formula	Knoop hardness (experimental) [GPa]
BeO (ceramic)	12
Al2O3 (ceramic, nominal 99.5% Al2O3, 1000 g load, 298 K)	15
Al2O3 (ceramic, 3 N load)	20
BN ((001) face, cubic, along [110])	30